Measured properties

Experiment gives Se (mean value, about room temperature to 100 C) a heat capacity of 25.1 J/(mol K).